Experimental results

[measured] CaTiSiO5 (sphene, given as specific gravity): density = 3.54 g/cm³
[measured] Nb2O5 (hexagonal): density = 4.95 g/cm³
[measured] Rb2ZnSn3S8 (β, cubic, calculated from X-ray cell): density = 3.562 g/cm³
[measured] TiB2 (refractory fibre): density = 4.48 g/cm³